Measured properties

GaAs (lower (central) valley) | measured | electron mass 0.068 m_e
InSb (cyclotron mass) | measured | electron mass 0.014 m_e
TlBr (polaron mass) | measured | electron mass 0.52 m_e
Si (Fd-3m, diamond, transverse) | measured | electron mass 0.2 m_e
GaAs (conduction band minimum at k=0, isotropic) | measured | electron mass 0.068 m_e
InAs (zincblende, 300 K) | measured | electron mass 0.023 m_e
CuBr (F-43m, zincblende) | measured | electron mass 0.2 m_e
InAs (extrapolated to zero magnetic field from 10-60 kG, 78 K) | measured | electron mass 0.023 m_e
GaAs (central Gamma minimum) | measured | electron mass 0.07 m_e
PbSe (low temperature, longitudinal) | measured | electron mass 0.078 m_e
InSb | measured | electron mass 0.012 m_e
InAs0.315Sb0.685 (polycrystal, 250 K) | measured | electron mass 0.0127 m_e
Ge (conductivity (optical) mass, heavily P-doped n-type) | measured | electron mass 0.166 m_e
GaN0.001As0.999 (film, 5.1e+18 carriers per cm³, density-of-states, at Fermi level, heavily n-type, 298 K) | measured | electron mass 0.061 m_e
InSb (density-of-states, at the melting point, from thermoelectric power, assumed scattering mechanism) | measured | electron mass 0.05 m_e
Si | measured | electron mass 0.32 m_e
Ge (L valley, transverse) | measured | electron mass 0.081 m_e
Ag2Te | measured | electron mass 0.08 m_e
SiC (β, transverse, 300 K) | measured | electron mass 0.24 m_e
Ga0.40In0.60As0.85P0.15 (lattice-matched to InP) | measured | electron mass 0.045 m_e
InSb (298 K) | measured | electron mass 0.014 m_e
RbCl (polaron mass, low magnetic field, approximate) | measured | electron mass 1 m_e
Ge (longitudinal, 30 to 100 K) | measured | electron mass 1.57 m_e
GaN (film, polaron mass) | measured | electron mass 0.22 m_e
GaAs (conduction band minimum at Gamma) | measured | electron mass 0.0665 m_e
PbS (Fm-3m, NaCl type, longitudinal, 4.2 K) | measured | electron mass 0.105 m_e
InP (F-43m, zincblende) | measured | electron mass 0.0765 m_e